Al (99.996% purity) was studied experimentally, and its heat of fusion equals 10.7 kJ/mol.
As measured, Tl2S is found to have a heat of fusion of 12.6 kJ/mol.
NH3 (solid) was studied experimentally, and its heat of fusion equals 5.65 kJ/mol.
SbCl3 was studied experimentally, and its heat of fusion equals 12.5 kJ/mol.
Na2SiO3 was studied experimentally, and its heat of fusion equals 52 kJ/mol.
Sn was studied experimentally, and its heat of fusion equals 7.076 kJ/mol.
Ni was studied experimentally, and its heat of fusion equals 15.88 kJ/mol.
LuI3 was studied experimentally, and its heat of fusion equals 46 kJ/mol.